Experimental results

- Cd (hcp, self-diffusion, for Cd, along c): activation energy of diffusion (measured) 76 kJ/mol
- Pt (for Al, 1373 to 1873 K): activation energy of diffusion (measured) 193.6 kJ/mol